Values from experiment

Task: give the experimental result for Ba2CoWO6.
Answer: Néel temperature 17 K